SiC (6H, donor, hexagonal (h) site, P-implanted and annealed layer, for P) by measurement -> defect level below the conduction band 80 meV
SiC (P63mc, 4H, donor, hexagonal C site, for N) by measurement -> defect level below the conduction band 61 meV